Reported measurements

According to lab measurements, Ni5P2 has a density of 7.5 g/cm³.